formula & method & activation energy of diffusion [kcal/mol] \\
\hline
Ag0.564Mg0.436 (polycrystal, for Ag, 773 to 973 K) & experiment & 35.3 \\
Ni (polycrystal, for U, 1248 to 1348 K) & experiment & 56.4 \\
Na (polycrystal, for Sn, 316 to 363 K) & experiment & 10.49 \\
Fe (bcc, interstitial, for C) & experiment & 20 \\